Measured properties

In the laboratory, KAlSi3O8 (orthoclase, 298 K) shows a density of 2.583 g/cm³.
According to lab measurements, GaSe (P63/mmc, hexagonal) has a density of 5.03 g/cm³.
In the laboratory, Cu2Mg2(CO3)(OH)6(H2O)2 (C2/c, callaghanite, measured specific gravity) shows a density of 2.71 g/cm³.
According to lab measurements, Fe2SnS4 (I41/a, distorted inverse spinel, X-ray density) has a density of 4.32 g/cm³.
In the laboratory, CaNa2(SO4)2 (glauberite) shows a density of 2.85 g/cm³.
In the laboratory, XeF6 (I) shows a density of 3.56 g/cm³.
According to lab measurements, MnO (manganosite, printed as specific gravity) has a density of 5.364 g/cm³.
According to lab measurements, C (ceramic, graphite, true specific gravity, refractory brick) has a density of 2.25 g/cm³.